Laboratory data

Q: What activation energy of diffusion has been measured for InAs (for Hg)?
A: 1.3 eV.

Q: What activation energy of diffusion has been measured for Cr3Si (Pm-3n, polycrystal, A15, for Cr, 1673 to 1823 K)?
A: 3.6 eV.

Q: What activation energy of diffusion has been measured for Al (for Cu)?
A: 1.4 eV.

Task: give the experimental result for Si (neutral-vacancy term, intrinsic, for P).
Answer: activation energy of diffusion 3.7 eV